Experiment gives TiC (773 K) a linear thermal expansion coefficient of 8 10⁻⁶/K.

Experiments find that CsBr (283 K) has a linear thermal expansion coefficient of 47.1 10⁻⁶/K.

Experiment gives Al2O3 (ceramic, sintered, density 3.93 g/cm3) a linear thermal expansion coefficient of 7.8 10⁻⁶/K.

Experiments find that I (averaged over directions, 200 K) has a linear thermal expansion coefficient of 83 10⁻⁶/K.

Experiments find that Os (P63/mmc, hcp, along c, 323 K) has a linear thermal expansion coefficient of 5.9 10⁻⁶/K.

Experiments find that Al2O3 (R-3c, corundum, in the basal plane) has a linear thermal expansion coefficient of 4.78 10⁻⁶/K.

Experiment gives Pt0.8Ir0.2 a linear thermal expansion coefficient of 8.9 10⁻⁶/K.

Experiments find that Mo has a linear thermal expansion coefficient of 5.39 10⁻⁶/K.

Experiments find that KH2AsO4 (along a, 293 K) has a linear thermal expansion coefficient of 23.4 10⁻⁶/K.

Experiment gives BP (cubic, 300 K) a linear thermal expansion coefficient of 3 10⁻⁶/K.

Experiments find that Al (polycrystal, 99.5% pure, sand cast, 293 to 373 K) has a linear thermal expansion coefficient of 24 10⁻⁶/K.

Experiment gives LiB3O5 (smoothed by quadratic fit in temperature, along c, 773 K) a linear thermal expansion coefficient of -30.9 10⁻⁶/K.

Experiment gives SrZr4P6O24 (ceramic, undried, sintered twice at 1773 K, 293 to 1073 K) a linear thermal expansion coefficient of 2 10⁻⁶/K.

Experiment gives SiO2 (quartz, in the basal plane, 273 to 473 K) a linear thermal expansion coefficient of 16 10⁻⁶/K.

Experiments find that Mg2Al4Si5O18 (cordierite, 298 to 623 K) has a linear thermal expansion coefficient of 2.3 10⁻⁶/K.

Experiments find that SiC (ceramic, alpha, sintered, nearly fully dense, B and C sintering aids, 298 to 1273 K) has a linear thermal expansion coefficient of 4.02 10⁻⁶/K.

Experiments find that B4C (mean over range, 273 to 1273 K) has a linear thermal expansion coefficient of 4.5 10⁻⁶/K.

Experiments find that W (1300 K) has a linear thermal expansion coefficient of 4.6 10⁻⁶/K.

Experiment gives Th (fcc, mean up to 923 K) a linear thermal expansion coefficient of 12.5 10⁻⁶/K.

Experiments find that Al2O3 (sapphire, 273 to 573 K) has a linear thermal expansion coefficient of 5.8 10⁻⁶/K.

Experiment gives W (Im-3m, bcc, wire) a linear thermal expansion coefficient of 4.5 10⁻⁶/K.

Experiment gives MgAl2O4 (ceramic, spinel, 298 to 1773 K) a linear thermal expansion coefficient of 9.17 10⁻⁶/K.

Experiments find that Ag (mean coefficient, 20 to 273 K) has a linear thermal expansion coefficient of 14.8 10⁻⁶/K.

Experiments find that Ti (293 K) has a linear thermal expansion coefficient of 7.9 10⁻⁶/K.

Experiment gives Al2O3 (ceramic, 99% alumina) a linear thermal expansion coefficient of 7.2 10⁻⁶/K.

Experiment gives Ta (Im-3m, bcc, 300 to 2673 K) a linear thermal expansion coefficient of 7.8 10⁻⁶/K.

Experiment gives B4C (rhombohedral, 298 to 1773 K) a linear thermal expansion coefficient of 6.02 10⁻⁶/K.

Experiments find that C (graphite, in the basal plane, 950 K) has a linear thermal expansion coefficient of 0.66 10⁻⁶/K.

Experiments find that BeO (ceramic, 99.9% BeO) has a linear thermal expansion coefficient of 7 10⁻⁶/K.

Experiments find that Al2O3 (ceramic, typical structural ceramic, 293 to 673 K) has a linear thermal expansion coefficient of 7.5 10⁻⁶/K.

Experiments find that HfN (3.1% porosity, 293 to 1373 K) has a linear thermal expansion coefficient of 6.9 10⁻⁶/K.

Experiments find that CaSO4(H2O)2 (gypsum, along first principal axis of thermal ellipsoid, 285 to 298 K) has a linear thermal expansion coefficient of 41.6 10⁻⁶/K.